Reported measurements

NiSO4(H2O)6 (P41212, α, 303 K) by measurement -> density 2.08 g/cm³